Reported measurements

According to lab measurements, Ge (bulk, maximum value) has an electron mobility of 3900 cm²/(V s).